Values from experiment

NiTi (austenite, typical value for wire) was studied experimentally, and its linear thermal expansion coefficient equals 11.3 10⁻⁶/K.

Ca0.015Mg0.305Fe0.68SiO3 (ferrohypersthene, along a, 293 to 1123 K) was studied experimentally, and its linear thermal expansion coefficient equals 13.5 10⁻⁶/K.

As measured, OsO2 (P42/mnm, rutile, in the basal plane, 298 K) is found to have a linear thermal expansion coefficient of 2.1 10⁻⁶/K.

Zn (273 to 373 K) was studied experimentally, and its linear thermal expansion coefficient equals 35.4 10⁻⁶/K.

BeO (hexagonal, in the basal plane, 293 to 1073 K) was studied experimentally, and its linear thermal expansion coefficient equals 8.5 10⁻⁶/K.

As measured, SrZrO3 (perovskite, along b, 293 to 973 K) is found to have a linear thermal expansion coefficient of 7.5 10⁻⁶/K.

As measured, Pt0.892Rh0.108 (composition converted from wt%, 273 to 983 K) is found to have a linear thermal expansion coefficient of 10.7 10⁻⁶/K.

Re (P63/mmc, hcp (A3), mean value, 293 to 373 K) was studied experimentally, and its linear thermal expansion coefficient equals 6.6 10⁻⁶/K.

As measured, Gd (polycrystal, 400 K) is found to have a linear thermal expansion coefficient of 6.4 10⁻⁶/K.

As measured, SiC (6H, along a, 1073 K) is found to have a linear thermal expansion coefficient of 4.2 10⁻⁶/K.

As measured, Zn (298 K) is found to have a linear thermal expansion coefficient of 26.46 10⁻⁶/K.

MgF2 (along c, 293 K) was studied experimentally, and its linear thermal expansion coefficient equals 14.5 10⁻⁶/K.